- Se (at 1150 nm, in the basal plane): refractive index (lab-measured) 2.7
- LiGaO2 (at 410 nm, least principal value): refractive index (lab-measured) 1.8